Co2MnAl (Fm-3m, full Heusler) | experimental | saturation moment per atom 1 μB
TbNiAl2 (Cmcm, polycrystal, MgCuAl2 type, in 90 kOe field, 2 K) | experimental | saturation moment per atom 1.75 μB
NdZn2 (Imma, KHg2 type) | experimental | saturation moment per atom 0.607 μB
Co (hexagonal, absolute saturation, 0 K) | experimental | saturation moment per atom 1.7 μB
TbCo12B6 (R-3m, at 2 T, 4 K) | experimental | saturation moment per atom 0.168 μB
Co0.8Zn0.2Fe2O4 (extrapolated to 0 K and infinite field, 0 K) | experimental | saturation moment per atom 0.696 μB
Co (Fm-3m, fcc) | experimental | saturation moment per atom 1.75 μB
GdCo4B (P6/mmm, CeCo4B type, 4.2 K) | experimental | saturation moment per atom 0.542 μB
Co0.1Ni0.9 (fcc, 298 K) | experimental | saturation moment per atom 0.712 μB
Y3Ga0.25Fe4.75O12 (garnet) | experimental | saturation moment per atom 0.199 μB
GdCo12B6 (R-3m, at 10 T, 17 K) | experimental | saturation moment per atom 0.0884 μB
CsMn0.5Ni0.5F3 (6H, 0 K) | experimental | saturation moment per atom 0.088 μB
ErAl1.97Ni0.03 | experimental | saturation moment per atom 2.62 μB
Li0.5Fe0.8Cr1.7O4 (spinel, 0 K) | experimental | saturation moment per atom 0.0314 μB
GdCo1.8Al0.2 (Fd-3m, C15) | experimental | saturation moment per atom 1.85 μB
MnP | experimental | saturation moment per atom 0.6 μB
Co2CrGa (at 4.2 or 5 K) | experimental | saturation moment per atom 0.752 μB
MgFe2O4 (spinel, depends on heat treatment) | experimental | saturation moment per atom 0.257 μB
LaCo5 | experimental | saturation moment per atom 1.22 μB
Fe3O4 (spinel, 0 K) | experimental | saturation moment per atom 0.586 μB
Rh2MnGe (Fm-3m, L2_1 Heusler) | experimental | saturation moment per atom 1.16 μB
Ba5Mg1Zn1Ti3Fe12O31 (18H hexaferrite) | experimental | saturation moment per atom 0.236 μB
TmFe4B (in 1 T, 5 K) | experimental | saturation moment per atom 0.125 μB
Nd0.5Ca0.1Sr0.4MnO3 (low temperature, high-field data extrapolated to zero field) | experimental | saturation moment per atom 0.46 μB
DyCoAl (P63/mmc, MgZn2 type) | experimental | saturation moment per atom 2.18 μB
Eu3SiO5 (0 K) | experimental | saturation moment per atom 2.23 μB
UGa2 | experimental | saturation moment per atom 0.7 μB
Sr2FeMoO6 (film, approximate; spray-pyrolysed, annealed oriented film with reduced magnetization) | experimental | saturation moment per atom 0.25 μB
Fe0.5Co0.5Si | experimental | saturation moment per atom 0.085 μB
TbCuSi (P6/mmm, AlB2 type) | experimental | saturation moment per atom 2.43 μB
Fe2.75Cr0.25Al0.5Si0.5 (powder, total moment from refined site moments, 10 K) | experimental | saturation moment per atom 1.1 μB
Fe (amorphous) | experimental | saturation moment per atom 1.4 μB